Laboratory data

## ZnS (P63mc, wurtzite, 298 K)
Lab-measured results
formation enthalpy: -193 kJ/mol

## Hg2Br2
Lab-measured results
formation enthalpy: -213 kJ/mol

## P4O10 (hexagonal, relative to white P, 298.15 K)
Lab-measured results
formation enthalpy: -2980 kJ/mol

## TiO (298 K)
Lab-measured results
formation enthalpy: -518 kJ/mol

## Fe3C (Pnma, cementite, 298 K)
Lab-measured results
formation enthalpy: 25 kJ/mol

## ZrC (298 K)
Lab-measured results
formation enthalpy: -187 kJ/mol

## SnSe2 (298 K)
Lab-measured results
formation enthalpy: -125 kJ/mol

## FeCO3 (298 K)
Lab-measured results
formation enthalpy: -741 kJ/mol

## Rb2TiCl6
Lab-measured results
formation enthalpy: -1770 kJ/mol

## P4O10 (H (hexagonal))
Lab-measured results
formation enthalpy: -3010 kJ/mol

## SrSiO3 (298 K)
Lab-measured results
formation enthalpy: -1600 kJ/mol

## Cu(N3)2
Lab-measured results
formation enthalpy: 587 kJ/mol